Experiments find that KMnO4 (at 589 nm, least principal value) has a refractive index of 1.8.
Experiments find that LiClO3 (at 589 nm, orthorhombic, least principal value) has a refractive index of 1.63.
Experiments find that AlN (at 500 nm, along c, 300 K) has a refractive index of 2.222.
Experiment gives BaTiO3 (at 1064.2 nm, point group 4mm, along c) a refractive index of 2.297.
Experiment gives RbH2AsO4 (at 656 nm, in the basal plane) a refractive index of 1.56.
Experiments find that Tl2Cu(SeO4)2(H2O)6 (at 656 nm, monoclinic, greatest principal value) has a refractive index of 1.6662.
Experiment gives H2Ca5(AsO4)4(H2O)4 (at 589 nm, sainfeldite, least principal value) a refractive index of 1.6.
Experiment gives Mg0.82Fe1.18SiO4 (Pnma, at 589 nm, olivine, natural mineral, minor Mn and Ca, greatest principal value) a refractive index of 1.795.